{"formula": "La (dhcp)", "source": "measured", "Poisson's ratio": 0.288}